Laboratory data

composition & method & density [g/cm³] \\
\hline
Al2O3 (ceramic, cutting-tool ceramic) & experiment & 3.9 \\
EuFeO3 (perovskite, from unit-cell volume) & experiment & 7.333 \\